Values from experiment

Q: What refractive index has been measured for Ba2NaNb5O15 (at 633 nm, mm2, greatest principal value)?
A: 2.326.